Reported measurements

compound, source, density [g/cm³]
"(NH4)4UF8 (C2/c, calculated from X-ray cell)", measured, 2.982
Zr (293 K), measured, 6.52
"Bi1.3Sb0.7Ni9S8 (P4/mmm, hauchecornite, directly measured, natural mineral)", measured, 6.47
"Al2O3 (R-3c, corundum (ruby), ruby, about 0.05% Cr)", measured, 3.98
"(NH4)2Pb(SO4)2 (rhombohedral, directly measured)", measured, 3.67
Ca4.804Mn0.720Fe0.472Mg0.029Al0.182Si5.850O18 (bustamite), measured, 3.1
"Ca5Si2O7(CO3)2 (P21/c, tilleyite, from unit cell)", measured, 2.88
ReP (cubic), measured, 12
"Mg2(CO3)(OH)2(H2O)3 (C2/m, artinite)", measured, 2.02
"Ca2FeMn4Zn2Si2O10(OH)8 (C2, franklinfurnaceite, calculated from unit cell)", measured, 3.74
"Ca8(Al16Si32O96)(H2O)16 (wairakite, specific gravity, hydrated zeolite)", measured, 2.26
Na2O2, measured, 2.6
"PbS (galena, average for the mineral)", measured, 7.5
Ag2HgI4 (β (cubic)), measured, 5.9
"SiO2 (melanophlogite, natural mineral)", measured, 2.052
"Ca0.25Sr0.6Ba0.15Fe11.8La0.2O19 (P63/mmc, ceramic, magnetoplumbite)", measured, 5.36
"Ag0.972Pt0.028 (polycrystal, annealed)", measured, 10.7
"AgI (P63mc, iodyrite, hexagonal, specific gravity of mineral, 298 K)", measured, 5.69
Si (amorphous), measured, 2.25
Mn3(PO4)(BO3)(H2O)3 (seamanite), measured, 3.08
"MnSO4(H2O)1 (szmikite, specific gravity)", measured, 2.87
PbI2 (specific gravity), measured, 6.207
Cu (annealed), measured, 8.92
"BaB2O4 (β, at 273 or 293 K)", measured, 3.84